Values from experiment

When GdFeO3 (GdFeO3-type perovskite, ambient conditions) is measured, the unit cell is a = 5.351 Å, b = 5.612 Å, c = 7.671 Å.
Researchers measured Dy2GeO5 (monoclinic, unique axis c setting) and found that its unit cell is a = 14.96 Å, b = 10.62 Å, c = 6.88 Å.
When Ba(Zn0.5W0.5)O3 (Fm-3m, (NH4)3FeF6 type) is measured, the unit cell is a = 8.116 Å.
When Na2Ge2Se5 (orthorhombic, first modification) is measured, the unit cell is a = 14.089 Å.
When YbGaZn5O8 (R-3m, (1,5)-type) is measured, the unit cell is a = 3.322 Å, c = 56.39 Å.
When MnTa2O6 (columbite) is measured, the unit cell is a = 14.421 Å, b = 5.752 Å, c = 5.082 Å.
When SiO2 (low quartz (α-quartz)) is measured, the unit cell is a = 4.913 Å.
When MnO (Fm-3m, powder, NaCl type, chemical unit cell, not the doubled magnetic cell) is measured, the unit cell is a = 4.43 Å.
When Hg0.6Pb0.4Ba2Ca2Cu3O8 (tetragonal) is measured, the unit cell is a = 3.842 Å, c = 15.818 Å.
Researchers measured Ba4Cd3Gd2S10 (orthorhombic) and found that its unit cell is a = 4.173 Å, b = 17.928 Å, c = 26.638 Å.
Researchers measured Al2Si4O11 (pyrophyllite dehydroxylate) and found that its unit cell is a = 5.191 Å, b = 9.122 Å, c = 9.499 Å.
Researchers measured Na2Si4O8(OH)2(H2O)4 (makatite) and found that its unit cell is a = 7.388 Å, b = 18.094 Å, c = 9.523 Å.